ThIrSi is metallic, so its band gap is 0 eV.

For Mg2Si, Eg = 0.78 eV.

NpNiSi2 is a metal (Eg = 0 eV).

Ag2SrSiS4 is a semiconductor. Its band gap is around 2.08 eV.

What is the band gap of U2Co3Si5? It has none, as it is a metal.

Gd2SiO5 is an insulator whose band gap is around 5.95 eV.